## KHfF5
Lab-measured results
melting point: 433 °C

## H3PO3
Lab-measured results
melting point: 74 °C